Measured properties

composition & method & static permittivity \\
\hline
Ca2HoNbO6 (ceramic, at microwave frequency) & experiment & 23 \\
KNbO3 (orthorhombic, eps22, unclamped, along b, 298 K) & experiment & 1000 \\
BaTiO3 (ceramic, laminate, 0.103 mol% Nb, 0.10 wt% MnO, 0.1 wt% SiO2 added) & experiment & 1610 \\
CaTiO3 (ceramic, at 600 MHz) & experiment & 156 \\
SiO2 (quartz, X-cut, clamped, along a) & experiment & 4.5 \\
BaSm2Ti5O14 (ceramic, microwave, about 2 GHz) & experiment & 77 \\
Mg4Nb2O9 (ceramic, corundum-type, at microwave frequencies) & experiment & 12.9 \\
ZnTa2O6 (ceramic, at microwave frequency) & experiment & 30.3 \\
NH4H2PO4 (small alternating voltage, along b, 298 K) & experiment & 56 \\
C60 (solid C60 (fullerite)) & experiment & 4.4 \\
BaTiO3 (perpendicular to polar axis, in the basal plane, 300 K) & experiment & 4100 \\
PbMg0.2233Nb0.4467Ti0.33O3 (poled, clamped (constant strain), along poling axis, along c) & experiment & 679 \\
Sm0.5Li0.15Na0.35TiO3 (ceramic, at microwave frequency) & experiment & 95 \\
TeO2 (tetragonal, in the basal plane, 298 K) & experiment & 22.9 \\
S (at 0.1-1 MHz, along a, 296 K) & experiment & 3.75 \\
NiWO4 (epsilon11 component, 5-500 kHz, 298 K) & experiment & 17.4 \\
NH4H2PO4 (small AC field, antiferroelectric, along b, 298 K) & experiment & 56 \\
Al2O3 (ceramic, nominal 99.9% Al2O3, at 1 MHz, 298 K) & experiment & 9.8 \\
AlN (ceramic, at 1 MHz, commercial sintered grade) & experiment & 8.8 \\
Pb0.6Ca0.4Fe0.5Nb0.5O3 (ceramic, at microwave frequency) & experiment & 154 \\
BaZr0.25Ti0.75O3 (film, perovskite, at 100 kHz, zero field, polycrystalline film on Pt/Ti/SiO2/Si, 293 K) & experiment & 507 \\
Ba0.42Sr0.58Ti0.7Ga0.15Ta0.15O3 (ceramic, cubic perovskite solid solution, at 2.49 GHz, 88% dense) & experiment & 236.9 \\
PbMg0.29Nb0.58Ti0.13O3 (ceramic, relaxor, 298 K) & experiment & 8000 \\
Gd2(MoO4)3 (orthorhombic, point group mm2, clamped (constant strain), along c) & experiment & 9.6 \\
CaF2 (298 K) & experiment & 6.8 \\
BaZrO3 (Pm-3m, cubic perovskite) & experiment & 43 \\
ZnO & experiment & 9.1 \\
BaMgF4 (along c) & experiment & 8.4 \\
ZnTiO3 (ceramic, at 10 GHz) & experiment & 19 \\
Ga2O3 (β) & experiment & 10.2 \\
BaTiO3 (tetragonal, single-domain, constant strain (clamped), along a, 298 K) & experiment & 1970 \\
Te (clamped, in the basal plane) & experiment & 33 \\